KGd(WO₄)₂
Band-gap energy: 4.3 eV

magnesium wolframate
Band-gap energy: 4.06 eV

zirconium tungstate (ZrW₂O₈)
Band-gap energy: 4.0 eV

dilithium tungstate
Band-gap energy: 4.1 eV